Measurements on Cu (heat of sublimation at 298 K, 298 K) yield a cohesive energy of 81 kcal/mol. By experiment, one obtains for Sm (rhombohedral, heat of sublimation at 25 C, 298 K) a cohesive energy of 49 kcal/mol. By experiment, one obtains for W (latent heat of vaporization) a cohesive energy of 203 kcal/mol. By experiment, one obtains for Ba (standard enthalpy of formation of gaseous atoms) a cohesive energy of 42 kcal/mol. By experiment, one obtains for Al (enthalpy of atomisation at 298 K, 298 K) a cohesive energy of 78 kcal/mol. By experiment, one obtains for Er (heat of vaporization at 0 K, 0 K) a cohesive energy of 76 kcal/mol. By experiment, one obtains for Ir (enthalpy of atomisation at 298 K, 298 K) a cohesive energy of 160 kcal/mol. Measurements on CuCl2 (298 K) yield a cohesive energy of 192 kcal/mol.